| compound | core-level binding energy [eV], experimental |
|---|---|
| Cu (2p3/2, spectrometer calibration line, for Cu) | 932.7 |
| Cd (4d5/2, for Cd) | 10.6 |
| InCl3 (3d3/2, for In) | 453.2 |
| Co (2s, for Co) | 926.6 |
| BaTi0.96Co0.04O3 (Pm-3m, ceramic, cubic, 4d5/2, for Ba) | 88.89 |
| Cu2O (1s, for O) | 530.4 |
| Re (4f5/2, for Re) | 43 |
| Si (2p, for Si) | 99.5 |
| Fe3O4 (2p3/2, peak maximum of mixed Fe2+ and Fe3+, for Fe) | 710.3 |
| BaZrO3 (4d3/2, C1s at 285.0 eV, for Ba) | 91.6 |
| NaBr (2s, for Na) | 63.7 |
| Hf (4p3/2, for Hf) | 380.7 |